Eg(NbS3 (P21/m)) = 0.38 eV. What is the band gap of OsNb? It has none, as it is a metal.